Ni (polycrystal, for Cu, 1123 to 1323 K) was studied experimentally, and its activation energy of diffusion equals 61 kcal/mol.